- CsI: heat of fusion (measured) 26 kJ/mol
- H2O (ice, 273.15 K): heat of fusion (measured) 6 kJ/mol
- Co(NO3)2(H2O)6: heat of fusion (measured) 37 kJ/mol
- AuPb2: heat of fusion (measured) 24 kJ/mol
- CdI2: heat of fusion (measured) 21 kJ/mol
- PbBr2: heat of fusion (measured) 19 kJ/mol
- Mn: heat of fusion (measured) 13 kJ/mol
- Na: heat of fusion (measured) 2.6 kJ/mol
- BaSO4 (cubic): heat of fusion (measured) 41 kJ/mol
- AlCl3 (at 1625 mm Hg): heat of fusion (measured) 34 kJ/mol
- SnF4: heat of fusion (measured) 28 kJ/mol
- Ce: heat of fusion (measured) 5 kJ/mol
- Ca3(PO4)2: heat of fusion (measured) 167 kJ/mol
- CaAl4O7: heat of fusion (measured) 200 kJ/mol
- SO3 (γ): heat of fusion (measured) 9.5 kJ/mol
- Tl4PbSe3: heat of fusion (measured) 64 kJ/mol